Reported measurements

[experimental] Er2Ru2O7 (Fd-3m, pyrochlore): unit cell = a = 10.12 Å
[experimental] YCoGe (TiNiSi type): unit cell = a = 6.88 Å, b = 4.21 Å, c = 7.26 Å
[experimental] TiNi3 (P63/mmc, D0_24): unit cell = a = 5.1 Å, c = 8.27 Å
[experimental] Ba3PbO (Pm-3m, antiperovskite): unit cell = a = 5.46 Å
[experimental] K(Fe0.5Na0.5)F3 (perovskite): unit cell = a = 8.32 Å
[experimental] Ni2Mn1.372Fe0.02In0.608 (Fm-3m, L2_1, 320 K): unit cell = a = 6 Å
[experimental] InCl (α (red, orthorhombic)): unit cell = a = 4.24 Å, c = 4.69 Å
[experimental] PbBaSrYCu3O8.21 (polycrystal, Pb2212, tetragonal, slowly cooled in 1% O2-N2): unit cell = a = 3.85 Å, c = 27.83 Å
[experimental] Fe2B (I4/mcm, CuAl2 type): unit cell = a = 5.11 Å, c = 4.25 Å
[experimental] Na5Ca2Al9Si11O40(H2O)12 (gonnardite): unit cell = a = 13.35 Å, b = 13.35 Å, c = 6.65 Å
[experimental] CaMgSi2O6 (pyroxene, synthetic): unit cell = a = 9.75 Å, b = 8.92 Å, c = 5.25 Å
[experimental] Mg3Si4O10(OH)2 (talc): unit cell = a = 5.29 Å, b = 9.18 Å, c = 9.5 Å
[experimental] BiAsO4 (rooseveltite (α-form, monazite type)): unit cell = a = 6.88 Å, b = 7.16 Å, c = 6.73 Å
[experimental] Al2O3 (powder, α): unit cell = a = 4.76 Å
[experimental] K3Ca2(SO4)3F (Pn2_1a setting): unit cell = a = 13.41 Å, c = 9.13 Å
[experimental] Sr(Sr0.5Ta0.5)O2.75 (Fm-3m, (NH4)3FeF6 structure (ordered perovskite)): unit cell = a = 8.34 Å